Measured properties

Co (dilute solution, for Ni, 1043 to 1323 K) by measurement -> activation energy of diffusion 2.79 eV
SiO2 (amorphous, fused silica, molecular oxygen diffusion, for O) by measurement -> activation energy of diffusion 1.17 eV
Ge (for Ge) by measurement -> activation energy of diffusion 3.2 eV
NaCl (from mobility, for Cu) by measurement -> activation energy of diffusion 1.0858 eV
Si0.6Ge0.4 (for P, 1073 to 1173 K) by measurement -> activation energy of diffusion 3.83 eV
Fe (α, activation enthalpy of Snoek relaxation, for C) by measurement -> activation energy of diffusion 0.87 eV
NiO (tracer self-diffusion, for O) by measurement -> activation energy of diffusion 5.6 eV
Ti (for H) by measurement -> activation energy of diffusion 0.54 eV
InSb (for Sn) by measurement -> activation energy of diffusion 0.75 eV
Ge (for Ag, 1043 to 1193 K) by measurement -> activation energy of diffusion 2.23 eV
GaAs (n+ Si-doped, hydrogen-implanted, post-implantation annealing, for H) by measurement -> activation energy of diffusion 0.62 eV
NiO (volume diffusion, for Ni) by measurement -> activation energy of diffusion 2.64 eV